Laboratory data

| composition | activation energy of diffusion [kcal/mol], experimental |
|---|---|
| Pt (polycrystal, for Pt, 1598 to 1873 K) | 68.2 |
| NiO (interdiffusion coefficient, at Al mole fraction 0.005, for Al) | 37 |
| SiO2 (amorphous, for O, 1198 to 1498 K) | 71.2 |
| Fe (Im-3m, polycrystal, α, for K, 773 to 1073 K) | 42.3 |
| Ti (α, chemical diffusion, solid solution range, for Mo, 873 to 1073 K) | 28.4 |
| Co0.074Ti0.926 (polycrystal, for Ti, 1076 to 1484 K) | 38.9 |
| Fe (polycrystal, for Fe, 1273 to 1573 K) | 67 |
| Fe (γ, 6.0 at% C, for C, 1023 to 1573 K) | 28.5 |